| compound | electron mobility [cm²/(V s)], experimental |
|---|---|
| CdTe (zincblende, 300 K) | 1000 |
| Ga2O3 (C2/m, film, 7.4e+15 carriers per cm³, β, unintentionally doped, homoepitaxial (010) MOCVD, Hall, 300 K) | 176 |
| CdSnAs2 (I-42d, chalcopyrite, approximate, Hall) | 3000 |
| SiC (P63mc, 4H, lightly doped epilayer, along c, Hall, 298 K) | 1210 |
| CdS (298 K) | 200 |
| ZnSe (cubic, 298 K) | 500 |
| CdS (film, 2.8e+19 carriers per cm³, 2% In-doped, n-type) | 40 |
| ZnSe (film, approximate, n-type epitaxial film on GaAs, low carrier concentration) | 250 |
| CdS (film, vacuum evaporated, substrate at 150 °C, Hall, 77 K) | 125 |
| BP ((100) face, 1e+17 carriers per cm³, n-type, (100) crystal) | 145 |
| Ga2O3 (5.1e+16 carriers per cm³, β, undoped n-type, Bridgman grown) | 90 |
| Al0.65Ga0.35N (2.5e+19 carriers per cm³, n-type, Si codoped) | 22 |